- SnO2 (P42/mnm, rutile, direct, low temperature): band gap (experimental) 3.6 eV
- Si (approximate value, 0 K): band gap (experimental) 1.2 eV
- SiC (P63mc, 6H, 77 K): band gap (experimental) 3.09 eV
- Mg3Sb2 (P-3m1, hexagonal): band gap (experimental) 0.82 eV
- HfO2 (film, crystalline anodic oxide on Hf): band gap (experimental) 5.1 eV
- PdO: band gap (experimental) 0.8 eV
- LiBr: band gap (experimental) 7.6 eV
- Si3N4 (amorphous, photoelectron spectroscopy): band gap (experimental) 4.8 eV